| composition | Schottky barrier for electrons [eV], experimental |
|---|---|
| SiC (P63mc, 4H, C-face, hydrogen-terminated before metallization, with Au) | 2.1 |